Reported measurements

HBO2 (III, 298.15 K) by measurement -> formation enthalpy -188.7 kcal/mol